Laboratory data

compound & method & volume thermal expansion coefficient [10⁻⁶/K] \\
\hline
KF (mean over range, 194 to 273 K) & experiment & 100 \\
MgSiO3 (clinoenstatite) & experiment & 33 \\
HgI2 (yellow, 403 to 411 K) & experiment & 235 \\
PbCl2 (Pnma, C23, 293 to 423 K) & experiment & 93 \\
Fe2O3 (hematite, 293 to 673 K) & experiment & 31 \\
N2 (Pa-3, α, 20 K) & experiment & 720 \\
TlCl (Pm-3m, CsCl type, 300 K) & experiment & 157.5 \\
K2CrO4 (mean over range, 273 to 373 K) & experiment & 113 \\